KBr (at 1 kHz, 293 to 298 K) | measured | static permittivity 5
K4Fe(CN)6(H2O)3 (along b, 218.5 K) | measured | static permittivity 6